Values from experiment

Experiment gives LaOs4Sb12 (filled skutterudite) a superconducting temperature of 0.74 K. Experiments find that Tc has a superconducting temperature of 7.75 K. Experiment gives Nb3Bi (Pm-3n, A15, metastable phase) a superconducting temperature of 3.05 K. Experiments find that LaO0.925F0.075FeAs (approximate, in 7.05 T field parallel to ab) has a superconducting temperature of 18 K. Experiment gives Nb0.236Ti0.756Ta0.008 a superconducting temperature of 7.4 K. Experiments find that Zr0.82Y0.054P1.159Se0.841 (P4/nmm, PbFCl type, onset, composition by EDS, nominal Zr0.5Y0.5PSe) has a superconducting temperature of 6.71 K. Experiment gives YIn3 (Pm-3m, L1_2) a superconducting temperature of 0.78 K. Experiment gives Nb3Al (Pm-3n, A15, quenched from high temperature) a superconducting temperature of 19.1 K. Experiment gives AuSb2 a superconducting temperature of 0.58 K. Experiments find that La3In has a superconducting temperature of 10.4 K. Experiment gives Bi2Sr2CaCu2O8 (2212) a superconducting temperature of 80 K. Experiment gives KTb2Fe4As4O2 (I4/mmm, 12442) a superconducting temperature of 37 K. Experiments find that Al2La (Fd-3m, C15) has a superconducting temperature of 3.23 K. Experiments find that MgB2 (natural isotopic abundance) has a superconducting temperature of 39 K. Experiment gives LaRu2 (polycrystal) a superconducting temperature of 4.45 K. Experiments find that Tl2CaBa2Cu2O8 (film, c-axis oriented, annealed film) has a superconducting temperature of 98 K.